Laboratory data

[experimental] Li2B4O7 (at 184.887 nm, in the basal plane, 298 K): refractive index = 1.7747
[experimental] As2S3 (at 589 nm, orpiment, monoclinic, least principal value): refractive index = 2.4
[experimental] MgTiO3 (R-3, at 589 nm, geikielite, in the basal plane): refractive index = 2.28
[experimental] Zn(OH)2 (at 589 nm, ashoverite, along c): refractive index = 1.639
[experimental] CaB2O4(H2O) (at 589 nm, korzhinskite, least principal value): refractive index = 1.642
[experimental] CuAlSe2 (at 500 nm, in the basal plane): refractive index = 2.7797
[experimental] Al2.1O3 (film, RF sputtered film deposited at 300 C): refractive index = 1.66
[experimental] (NH4)3H(SO4)2 (at 589 nm, letovicite, single listed index): refractive index = 1.526
[experimental] ZnTe (F-43m, at 5300 nm, zincblende): refractive index = 2.7
[experimental] Al2SiO4F2 (at 589 nm, topaz, colorless natural stone, least principal value): refractive index = 1.61
[experimental] Sb2O3 (film, at 1500 nm, indicative, varies with preparation): refractive index = 1.874
[experimental] Sr0.5Ba0.5Nb2O6 (P4bm, tetragonal tungsten bronze, along c): refractive index = 2.2734